Measured properties

In the laboratory, Fe (1600 K) shows a density of 7420 kg/m³.

According to lab measurements, ZnV2O4 (Fd-3m) has a density of 5100 kg/m³.